Values from experiment

ZnS (F-43m, sphalerite, 298.15 K) | experimental | formation enthalpy -204.1 kJ/mol
KAlSi2O6 (leucite, 298.15 K) | experimental | formation enthalpy -3037.8 kJ/mol
Zn3(PO4)2(H2O)4 (β-hopeite, 298 K) | experimental | formation enthalpy -4091.5 kJ/mol
HgO (red form, 298 K) | experimental | formation enthalpy -90.83 kJ/mol
HgO (red, orthorhombic) | experimental | formation enthalpy -91 kJ/mol
Na2S4 (298.15 K) | experimental | formation enthalpy -410 kJ/mol
Cr3C2 (orthorhombic, 298 K) | experimental | formation enthalpy -87.8 kJ/mol
K2Hg(CN)4 | experimental | formation enthalpy -32.2 kJ/mol
ErCl3 | experimental | formation enthalpy -959.5 kJ/mol
AuCl3 (298 K) | experimental | formation enthalpy -115 kJ/mol
I2O5 (298 K) | experimental | formation enthalpy -158.07 kJ/mol
CdO (298 K) | experimental | formation enthalpy -259 kJ/mol
K2O (Fm-3m, C1, 298 K) | experimental | formation enthalpy -361.5 kJ/mol
MgCl2(H2O)6 (bischofite, 298 K) | experimental | formation enthalpy -2499 kJ/mol
PbS (Fm-3m, galena, 298 K) | experimental | formation enthalpy -100 kJ/mol
NaOH (rhombic, 298 K) | experimental | formation enthalpy -425 kJ/mol
Al2SiO5 (P-1, kyanite, assessed for consistency with phase equilibria, 298 K) | experimental | formation enthalpy -2594.2 kJ/mol
ZrSiO4 (zircon, 298 K) | experimental | formation enthalpy -2033.4 kJ/mol
ZnMoO4 | experimental | formation enthalpy -1139.7 kJ/mol
Na2O2 (298 K) | experimental | formation enthalpy -504.9 kJ/mol
BaH2 (298 K) | experimental | formation enthalpy -179 kJ/mol
B2O3 (298 K) | experimental | formation enthalpy -1264 kJ/mol
TcO2 (298 K) | experimental | formation enthalpy -433.3 kJ/mol
Mg3N2 (298 K) | experimental | formation enthalpy -461.8 kJ/mol
MoCl5 (298 K) | experimental | formation enthalpy -527.2 kJ/mol
UO3 (δ, 298 K) | experimental | formation enthalpy -1214.2 kJ/mol
Ca4Al2(OH)14(H2O)12 (298 K) | experimental | formation enthalpy -10018 kJ/mol
Ni0.72Al0.28(CO3)0.02(SO4)0.12(OH)2(H2O)0.43 (layered double hydroxide) | experimental | formation enthalpy -952.78 kJ/mol
AuSn (NiAs type, 298 K) | experimental | formation enthalpy -30.1 kJ/mol
CaSO4 (Cmcm, anhydrite, 298.15 K) | experimental | formation enthalpy -1437 kJ/mol
K2S2O6 (P321, K1_1 type, 298 K) | experimental | formation enthalpy -1736.7 kJ/mol
BN (hexagonal, 298 K) | experimental | formation enthalpy -254.4 kJ/mol